Values from experiment

SiFBr3 by measurement -> melting point -82 °C
Ni(ClO4)2(H2O)6 by measurement -> melting point 186 °C
Hg (rhombohedral α-Hg) by measurement -> melting point -39 °C
S (natural freezing point on slow cooling) by measurement -> melting point 114 °C
SrBi2B4O10 (incongruent) by measurement -> melting point 790 °C
Fe2Nb (ε, congruent) by measurement -> melting point 1660 °C
In2AsSe (cubic, incongruent) by measurement -> melting point 800 °C
NaPuF4 (incongruent) by measurement -> melting point 824 °C
ZnIn2S4 by measurement -> melting point 1120 °C
Tl2SnS3 (monoclinic, congruent) by measurement -> melting point 420 °C
Na2CO3(H2O)10 by measurement -> melting point 32 °C
Ca10(PO4)6(OH)2 by measurement -> melting point 1610 °C
ErI3 (hexagonal) by measurement -> melting point 1000 °C
TaC (Fm-3m, rocksalt) by measurement -> melting point 3980 °C
SbF2Cl3 by measurement -> melting point 68 °C
ZrCr2 by measurement -> melting point 1650 °C
Mg2Si (Fm-3m, C1) by measurement -> melting point 1080 °C
NaClO3 by measurement -> melting point 263 °C
Hf3Si2 by measurement -> melting point 2460 °C
CdSb2Se3S (incongruent) by measurement -> melting point 557 °C
InSbTe3 (incongruent) by measurement -> melting point 600 °C
Mg12Nd (I4/mmm, tetragonal) by measurement -> melting point 548 °C
Al6Si2O13 (mullite, incongruent, peritectic) by measurement -> melting point 1810 °C
La2Ge3Se9 (incongruent (peritectic)) by measurement -> melting point 760 °C
CaSiO3 by measurement -> melting point 1550 °C
CaUO3 (Sc2O3 type, incongruent) by measurement -> melting point 1850 °C
AuSn (P63/mmc, NiAs type) by measurement -> melting point 419 °C
CoI2 (alpha, in vacuum) by measurement -> melting point 515 °C
NbB2 (P6/mmm, AlB2 type (C32)) by measurement -> melting point 3050 °C
Cs2MnF4 (pyrohydrolysis excluded) by measurement -> melting point 620 °C
W2C (hcp (L'3)) by measurement -> melting point 2800 °C
FeO (wuestite) by measurement -> melting point 1370 °C